Laboratory data

Ga0.5In1.5Se3 (β-In2Se3 type) | measured | unit cell a = 7.02 Å, c = 19.11 Å
Na2HgO2 | measured | unit cell a = 3.42 Å
NH4NO3 (orthorhombic, stable 32 to 84 C) | measured | unit cell b = 7.66 Å, c = 5.8 Å
Ca4Mg(UO2)2(CO3)6F2(H2O)17 (albrechtschraufite, triclinic cell) | measured | unit cell a = 13.57 Å